Laboratory data

## MnMoO4 (powder, 3d3/2, fresh catalyst, for Mo)
Measured results
core-level binding energy: 235.21 eV

## Rb (3d3/2, for Rb)
Measured results
core-level binding energy: 113 eV